Reported measurements

formula	isomer shift (measured) [mm/s]
Na2Fe(CN)5NO(H2O)2 (relative to metallic iron, for Fe, 298 K)	-0.258
Ba0.15La0.85CoO3 (relative to Fe metal; low-energy line, low-spin trivalent and tetravalent sites, for Fe, 575 K)	0.12
Eu (153Eu 103 keV line, absorber relative to Sm2O3 source, for Eu)	10.3
Fe2I2(NO)4 (relative to sodium nitroprusside, for Fe, 80 K)	0.6
Sn3O(OH)2SO4 (relative to SnO2, for Sn, 77 K)	2.57
BaFe2S3 (powder, centre shift relative to 57Co in Rh source, for Fe, 298 K)	0.33
NpCl4 (relative to NpO2, for Np, 77 K)	1.7
TeF4 (against 125I/Cu, for Te, 82 K)	0.4
Li0.5Fe0.05Ta0.95S2 (powder, 1T, relative to metallic Fe; intermediate-state Fe2+, one of two Fe components; sample possibly two-phase, for Fe, 298 K)	0.61
FeOOH (powder, β, against sodium nitroprusside; annealed at 393 K, for Fe, 298 K)	0.58
Sn (alpha, relative to BaSnO3 source, for Sn)	2.01
Cu2SiTe3 (relative to ZnTe, for Te, 130 K)	0.18
FeS2 (Pnnm, marcasite, relative to metallic iron, for Fe, 298 K)	0.25
Fe2O3 (α, against metallic Fe, for Fe, 296 K)	0.39
KRuO4 (relative to ruthenium metal, for Ru)	0.82
SrFe12O19 (relative to Rh, 4f2 site, for Fe, 300 K)	0.2